Experiment gives AlN (P63mc, wurtzite, spectroscopic ellipsometry, 300 K) an optical gap of 6.1 eV.
Experiments find that CuInSe2 (I-42d, chalcopyrite, direct, approximate) has an optical gap of 1.0 eV.
Experiment gives CdS (film, hexagonal, as grown at 80 C, transmittance derivative maximum) an optical gap of 2.6 eV.
Experiments find that SnO2 (film, undoped, spray pyrolysis at 400 C on glass) has an optical gap of 3.5 eV.
Experiments find that Si (amorphous, film, hydrogenated a-Si:H, helium-diluted silane PECVD at 210 C, 1.8 torr, Tauc plot) has an optical gap of 1.5 eV.
Experiment gives CdTe (film, CdCl2 treated, electrodeposited n-CdTe/p-CdTe on CdS/FTO/glass, optical absorption) an optical gap of 1.5 eV.
Experiments find that SrCu2O2 (film, K-doped) has an optical gap of 3.3 eV.
Experiment gives MoO3 (film, CVD at 200 C, annealed at 400 C, mixed monoclinic and orthorhombic, Tauc plot) an optical gap of 3.2 eV.
Experiments find that SiC (P63mc, 6H, exciton energy gap, 0 K) has an optical gap of 3.0 eV.
Experiment gives Pd3(PS4)2 (P-3m1, trigonal, approximate) an optical gap of 2.2 eV.
Experiments find that Cu2O (Pn-3m, cubic, 298 K) has an optical gap of 2.1 eV.
Experiments find that Si0.93H0.07 (amorphous, film, a-Si:H, 7% hydrogen, approximate) has an optical gap of 1.7 eV.
Experiments find that SiO2 (quartz, absorption edge before neutron irradiation, optical absorption) has an optical gap of 8.5 eV.
Experiment gives Cu2FeSnS4 (I-42m, film, stannite, sol-gel with monoethanolamine, sulfurized, UV-Vis Tauc plot) an optical gap of 1.3 eV.
Experiment gives Ba0.25Sr0.75Nb2O6 (optical absorption) an optical gap of 3.4 eV.
Experiments find that InAs (direct, optical absorption edge, 4 K) has an optical gap of 0.4 eV.